{"formula": "MnWO4 (tensor component 33, at 5-500 kHz, along c, 298 K)", "source": "measured", "static permittivity": 16}